Measured properties

- W2C: resistivity (measured) 76 μΩ cm
- Pt (wire): resistivity (measured) 11 μΩ cm
- Mn (α, 293 K): resistivity (measured) 160 μΩ cm
- Fe (bcc, approximate, zero Si content): resistivity (measured) 10 μΩ cm
- Au0.0055Ag0.9945 (1 wt% Au, 100 K): resistivity (measured) 0.63 μΩ cm
- TaSi2 (silicide on bulk Si): resistivity (measured) 46 μΩ cm
- Ru (hcp, 273 K): resistivity (measured) 7.1 μΩ cm
- Cr (273 K): resistivity (measured) 12 μΩ cm
- Sn (α (grey tin), 273 K): resistivity (measured) 300 μΩ cm
- Al (bulk value, 298 K): resistivity (measured) 2.7 μΩ cm
- Na3Cu4S4 (conductivity, along needle axis, 300 K): resistivity (measured) 67 μΩ cm
- Be (P63/mmc, α, hcp, 1073 K): resistivity (measured) 31 μΩ cm
- Fe (ideally pure, 80 K): resistivity (measured) 0.64 μΩ cm
- Cu0.7962Pd0.2038 (273 K): resistivity (measured) 17 μΩ cm
- Pt0.95Ir0.05 (polycrystal, annealed wire, nominal 5% Ir, 293 K): resistivity (measured) 19 μΩ cm
- Y (295 K): resistivity (measured) 59 μΩ cm
- Mn (ideal, residual resistivity subtracted, 160 K): resistivity (measured) 127 μΩ cm
- Cu (99.95% purity, 293 K): resistivity (measured) 1.7 μΩ cm
- Cu3Pt (Fm-3m, disordered fcc (A1), phonon part only, residual resistivity subtracted, 298 K): resistivity (measured) 1.8 μΩ cm
- YB6 (cubic): resistivity (measured) 40 μΩ cm
- Pt (fcc, 273 K): resistivity (measured) 9.8 μΩ cm
- Ni0.732Fe0.118Cu0.131Mo0.019: resistivity (measured) 56 μΩ cm
- Sc (ideal, residual resistivity subtracted, 80 K): resistivity (measured) 8 μΩ cm
- Ag (ideally pure element, intrinsic part, 80 K): resistivity (measured) 0.29 μΩ cm
- K (293 K): resistivity (measured) 7.6 μΩ cm
- Be (293 K): resistivity (measured) 4 μΩ cm
- Pt0.779Rh0.221 (polycrystal, annealed wire, 77 K): resistivity (measured) 13 μΩ cm
- Cu0.9378Pd0.0622 (293 K): resistivity (measured) 7 μΩ cm
- NbN0.80 (77 K): resistivity (measured) 47 μΩ cm
- SrVO3 (perovskite, conductivity, in reducing atmosphere, 1073 K): resistivity (measured) 1000 μΩ cm
- Y (293 K): resistivity (measured) 58 μΩ cm
- Nd: resistivity (measured) 64 μΩ cm